Q: What effective paramagnetic moment has been measured for Ni0.1Zn0.9Al2O4 (Fd-3m, spinel, quenched from 1473 K, for Ni)?
A: 3.36 μB.

Task: give the experimental result for Eu2O3 (temperature-dependent effective moment at T, not Curie-Weiss fit, for Eu, 293 K).
Answer: effective paramagnetic moment 3.34 μB

Q: What effective paramagnetic moment has been measured for YbCo2Zn20 (Fd-3m, CeCr2Al20 type, approximate, high-temperature, for Yb)?
A: 4.5 μB.

Q: What effective paramagnetic moment has been measured for DyCo2Si2 (for Dy)?
A: 10.5 μB.

Q: What effective paramagnetic moment has been measured for MnO (Fm-3m, rock salt, for Mn)?
A: 5.95 μB.

Task: give the experimental result for CaCr2O4 (for Cr, 290 to 560 K).
Answer: effective paramagnetic moment 3.84 μB

Q: What effective paramagnetic moment has been measured for K2TcCl6 (for Tc)?
A: 4.05 μB.

Task: give the experimental result for PuCoGa5 (modified Curie-Weiss fit at elevated temperatures, for Pu).
Answer: effective paramagnetic moment 0.7 μB

Task: give the experimental result for CoGaRhO4 (Fd-3m, spinel, quenched from 1073 K, for Co).
Answer: effective paramagnetic moment 4.79 μB

Task: give the experimental result for PuPd3 (for Pu).
Answer: effective paramagnetic moment 1 μB

Task: give the experimental result for NdMg (Pm-3m, cubic, for Nd).
Answer: effective paramagnetic moment 3.7 μB

Task: give the experimental result for PrIr2Zn19Ga (Fd-3m, CeCr2Al20 type, Curie-Weiss fit above 20 K, 0.1 T, for Pr).
Answer: effective paramagnetic moment 3.66 μB

Q: What effective paramagnetic moment has been measured for ErAl1.76Ni0.24 (for Er)?
A: 9.87 μB.

Task: give the experimental result for CrSO4(H2O)5 (for Cr, 95 K).
Answer: effective paramagnetic moment 4.98 μB

Task: give the experimental result for HoBa2Cu3O7 (for Ho).
Answer: effective paramagnetic moment 10.4 μB

Q: What effective paramagnetic moment has been measured for PrMg (Pm-3m, cubic, for Pr)?
A: 3.4 μB.

Q: What effective paramagnetic moment has been measured for Co(NO3)2(H2O)6 (for Co)?
A: 4.54 μB.

Task: give the experimental result for NiTiO3 (R-3, trigonal, for Ni).
Answer: effective paramagnetic moment 3.2 μB

Q: What effective paramagnetic moment has been measured for TmCu2Si2 (for Tm)?
A: 7.4 μB.

Q: What effective paramagnetic moment has been measured for Rb2MoOBr5 (for Mo)?
A: 1.73 μB.

Task: give the experimental result for UPd2Al3 (polycrystal, from high-temperature susceptibility, for U).
Answer: effective paramagnetic moment 3.4 μB

Task: give the experimental result for NiAl2O4 (Fd-3m, powder, spinel, quenched from 1673 K, for Ni).
Answer: effective paramagnetic moment 3.27 μB

Task: give the experimental result for ErRu2Si2 (for Er).
Answer: effective paramagnetic moment 9.48 μB

Q: What effective paramagnetic moment has been measured for Na2TbO3 (for Tb)?
A: 7.8 μB.

Task: give the experimental result for NaUO3 (for U).
Answer: effective paramagnetic moment 1.66 μB

Q: What effective paramagnetic moment has been measured for Cr5S6 (fitted over 700-820 K and above 930 K, for Cr)?
A: 4.83 μB.

Q: What effective paramagnetic moment has been measured for CePdIn (P-62m, Fe2P type, Curie-Weiss fit above 100 K, for Ce)?
A: 2.56 μB.

Task: give the experimental result for VBr2 (P-3m1, CdI2 type, for V).
Answer: effective paramagnetic moment 4.07 μB

Task: give the experimental result for EuCl2 (Pnma, PbCl2 type, for Eu).
Answer: effective paramagnetic moment 7.9 μB

Task: give the experimental result for GdS (for Gd).
Answer: effective paramagnetic moment 7.93 μB

Q: What effective paramagnetic moment has been measured for Cs2NaGdCl6 (for Gd, 2.5 to 30 K)?
A: 7.64 μB.

Task: give the experimental result for Cs3CoCl5 (for Co, 298 K).
Answer: effective paramagnetic moment 4.66 μB